Measured properties

| composition | magnetic order, experimental |
|---|---|
| MnCo0.53Fe0.47P (Pnma, TiNiSi type, becomes ferromagnetic near room temperature) | antiferromagnetic |
| Sm (low temperature) | antiferromagnetic |